Experimental results

composition, source, standard entropy [cal/(mol K)]
"SiO2 (α quartz, 298 K)", lab-measured, 10
CrSi2 (298 K), lab-measured, 13.96
"KAlSi3O8 (adularia, 298 K)", lab-measured, 52.5
Fe(OH)3 (298 K), lab-measured, 25.5
In2O3 (298 K), lab-measured, 25.8
Ce (298.15 K), lab-measured, 16.68
SrS (298.15 K), lab-measured, 16.3
"CaSO4 (α, soluble, 298 K)", lab-measured, 25.9
CuAlO2 (298 K), lab-measured, 16
Na (298.16 K), lab-measured, 12.249
"PbO2 (P42/mnm, rutile, 298 K)", lab-measured, 17.16
"SiO2 (β-quartz, low-temperature form, stable below 848 K, 298 K)", lab-measured, 10